Reported measurements

| composition | superconducting temperature [K], measured |
|---|---|
| Ca5C60 (primitive cubic) | 8.4 |
| LaIrGe (tI12 (LaPtSi type)) | 1.64 |